Reported measurements

Researchers measured Ni (for Cu) and found that its diffusion prefactor D0 is 0.65 cm²/s. Researchers measured Cu0.72Zn0.28 (α, chemical interdiffusion coefficient, for Zn, 997 to 1188 K) and found that its diffusion prefactor D0 is 0.016 cm²/s. When Ge (for Zn, 873 to 1123 K) is measured, the diffusion prefactor D0 is 10 cm²/s. When Ge (for Sn) is measured, the diffusion prefactor D0 is 70 cm²/s. Researchers measured Ti (P63/mmc, α, for C) and found that its diffusion prefactor D0 is 5.6 cm²/s. When Zr (Im-3m, polycrystal, β, for Co, 1193 to 1873 K) is measured, the diffusion prefactor D0 is 0.00326 cm²/s. When InP (for Cd, 1000 to 1200 K) is measured, the diffusion prefactor D0 is 1.1e-07 cm²/s. When GaAs (for S, 1173 to 1348 K) is measured, the diffusion prefactor D0 is 0.0002 cm²/s. When Ti (Im-3m, β, above about 1200 C, for V) is measured, the diffusion prefactor D0 is 3.4 cm²/s. Researchers measured Si (for As, 1373 to 1623 K) and found that its diffusion prefactor D0 is 68.6 cm²/s. Researchers measured Mn0.133Ti0.867 (polycrystal, for Ti, 1073 to 1623 K) and found that its diffusion prefactor D0 is 0.0206 cm²/s. When Ge (for Te, 1043 to 1173 K) is measured, the diffusion prefactor D0 is 5.6 cm²/s. When KBr (for Br, 673 to 973 K) is measured, the diffusion prefactor D0 is 30000 cm²/s. Researchers measured Ag (bulk self-diffusion, for Ag) and found that its diffusion prefactor D0 is 1 cm²/s. Researchers measured Si (dislocation density 5e3 per cm2, for Ag) and found that its diffusion prefactor D0 is 1.5 cm²/s. Researchers measured Si (for Pr, 1373 to 1553 K) and found that its diffusion prefactor D0 is 2.5e-07 cm²/s. Researchers measured Ni0.87Cu0.13 (for Cu, 1327 to 1633 K) and found that its diffusion prefactor D0 is 1.5 cm²/s. Researchers measured Fe (γ, for Pd, 1373 to 1523 K) and found that its diffusion prefactor D0 is 0.4 cm²/s. When AgI (α, for Ag, 451 to 701 K) is measured, the diffusion prefactor D0 is 0.00016 cm²/s. Researchers measured Mo0.4Nb0.6 (chemical interdiffusion, for Mo, 1673 to 2648 K) and found that its diffusion prefactor D0 is 3.8 cm²/s.